By experiment, one obtains for RbBr (Fm-3m, rocksalt, for Rb-Br) a bond length of 3.418 Å.
By experiment, one obtains for NiSbS (ullmannite, for Ni-S) a bond length of 2.34 Å.
Measurements on Be (α, hP2, for Be-Be, 298 K) yield a bond length of 2.225 Å.
By experiment, one obtains for C (graphite, for C-C, 298 K) a bond length of 1.423 Å.
By experiment, one obtains for HgBr2 (Cmc21, HgBr2 type, orthorhombic, for Hg-Br) a bond length of 2.499 Å.
Measurements on PbO2 (Pbcn, α-PbO2, shortest of three distances, for Pb-O) yield a bond length of 2.112 Å.
By experiment, one obtains for Ti3O5 (C2/m, low-temperature monoclinic, shortest Ti-O distance, Ti(2)-O(5), for Ti-O, 293 K) a bond length of 1.83 Å.
Measurements on Bi0.34Ca2.66Fe3.67V1.33O12 (Ia-3d, garnet, dodecahedral mixed site average, shorter of two distances, for (Bi,Ca)-O) yield a bond length of 2.416 Å.
By experiment, one obtains for Na2SiO3 (Si-O-Na (non-bridging) oxygen, for Si-O) a bond length of 1.57 Å.
By experiment, one obtains for Zn(NO3)2(Hg(CN)2)2(H2O)7 (C2/c, for Hg-C) a bond length of 2.03 Å.
Measurements on Ca3Fe2Si3O12 (Ia-3d, andradite garnet, octahedral Y site, natural crystal, for Fe-O) yield a bond length of 2.024 Å.
By experiment, one obtains for BeBr2 (for Be-Br) a bond length of 2.185 Å.
Measurements on SiC (P63mc, 6H, for Si-C) yield a bond length of 1.88 Å.
By experiment, one obtains for FeS2 (Pa-3, pyrite, for Fe-S) a bond length of 2.26 Å.
Measurements on RuS2 (for Ru-S) yield a bond length of 2.35 Å.
By experiment, one obtains for K2HgCl4(H2O) (shortest of three distances in distorted octahedron, for Hg-Cl) a bond length of 2.383 Å.
Measurements on KH2PO4 (I-42d, for K-O) yield a bond length of 2.827 Å.
By experiment, one obtains for SiO2 (quartz, longer of two Si-O bonds, 44 deg to c axis, for Si-O) a bond length of 1.617 Å.
By experiment, one obtains for KNaPt(CN)4(H2O)3 (C1 site, for Pt-C) a bond length of 2.02 Å.
Measurements on La2Ni5C3 (tetragonal, for C-C) yield a bond length of 1.42 Å.
By experiment, one obtains for HgNi (P4/mmm, AuCu (L1_0) type, for Hg-Ni) a bond length of 2.63 Å.
By experiment, one obtains for ErRh4B4 (I41/acd, LuRu4B4 type, for Rh-B) a bond length of 2.14 Å.
Measurements on KAsF6 (average, for As-F) yield a bond length of 1.719 Å.
Measurements on Cu16Mg6Si7 (Fm-3m, Th6Mn23 type, for Cu-Cu) yield a bond length of 2.54 Å.